Experimental results

- U (polycrystal, 293 K): resistivity (measured) 27.8 μΩ cm
- KC8 (stage-1 graphite intercalate, in the basal plane, 90 K): resistivity (measured) 0.909 μΩ cm
- Mg (295 K): resistivity (measured) 4.43 μΩ cm
- PrSi2 (293 K): resistivity (measured) 202 μΩ cm
- Fe (electrolytic iron): resistivity (measured) 9.97 μΩ cm
- Fe (Im-3m, bcc, commercially pure iron): resistivity (measured) 10 μΩ cm
- Rb (298 K): resistivity (measured) 13.2 μΩ cm
- V5Si3 (film, deposited film, may depend on deposition, 293 K): resistivity (measured) 114.5 μΩ cm
- Cu0.1402Ni0.8598 (400 K): resistivity (measured) 31.38 μΩ cm
- Fe (purified, 0.05% impurity): resistivity (measured) 9.7 μΩ cm
- Cu (oxygen-free copper, annealed, 77 K): resistivity (measured) 0.19 μΩ cm
- Cs (bcc, 273 K): resistivity (measured) 18.3 μΩ cm
- Co72B16C12 (amorphous, 298 K): resistivity (measured) 157 μΩ cm
- YBa2Cu3O7 (approximate; oxygen content 7-delta, in the basal plane, 100 K): resistivity (measured) 200 μΩ cm
- Tl (77 K): resistivity (measured) 3.7 μΩ cm
- Co2Si (Pnma, orthorhombic, approximate): resistivity (measured) 110 μΩ cm
- Zr0.70Mo0.30 (amorphous, film): resistivity (measured) 150 μΩ cm
- Sn (white tin, electrical conductivity): resistivity (measured) 11 μΩ cm
- Al0.9957Cu0.0043 (polycrystal, 273 K): resistivity (measured) 2.51 μΩ cm
- Pd0.603Ag0.397: resistivity (measured) 41.7 μΩ cm
- Ti5Si3: resistivity (measured) 54.9 μΩ cm
- NbTe2 (ceramic, sintered bar, 77 K): resistivity (measured) 77 μΩ cm
- Ca (293 K): resistivity (measured) 3.84 μΩ cm
- Pd2Si (film, beam-reacted thin film on Si, second sample set): resistivity (measured) 39 μΩ cm